Reported measurements

## Pu0.3Zr0.7 (εβ, intrinsic diffusion in a concentration gradient, for Pu, 973 to 1123 K)
Measured results
activation energy of diffusion: 42 kcal/mol

## Cd (chemical diffusion, 0-4.0 at.% Hg, for Hg, 429 to 475 K)
Measured results
activation energy of diffusion: 20 kcal/mol

## Ta (Im-3m, bcc, high-temperature term of two-exponential fit, for Ta)
Measured results
activation energy of diffusion: 123 kcal/mol

## Ni (Fm-3m, fcc, for Co, 1073 to 1273 K)
Measured results
activation energy of diffusion: 68 kcal/mol

## Al (for In, 715 to 929 K)
Measured results
activation energy of diffusion: 29 kcal/mol

## Mo2Zr (chemical interdiffusion, for Mo, 1093 to 1718 K)
Measured results
activation energy of diffusion: 56 kcal/mol

## Zn0.998Cu0.002 (for Zn, along c)
Measured results
activation energy of diffusion: 19 kcal/mol

## Nb0.62U0.38 (interdiffusion, for Nb-U, 1423 to 1673 K)
Measured results
activation energy of diffusion: 73 kcal/mol

## Nb0.1Zr0.9 (polycrystal, for Nb, 1473 to 1773 K)
Measured results
activation energy of diffusion: 55 kcal/mol

## Zr (polycrystal, β, for U, 1173 to 1338 K)
Measured results
activation energy of diffusion: 30 kcal/mol

## Ca0.15Zr0.85O1.85 (for O, 973 to 1373 K)
Measured results
activation energy of diffusion: 28 kcal/mol

## Ti (P63/mmc, alpha, for H, 773 to 1097 K)
Measured results
activation energy of diffusion: 12 kcal/mol

## Fe0.9782Ni0.0218 (polycrystal, γ, for Ni)
Measured results
activation energy of diffusion: 67 kcal/mol

## Cr0.0873Fe0.9127 (polycrystal, α, paramagnetic, for Fe)
Measured results
activation energy of diffusion: 59 kcal/mol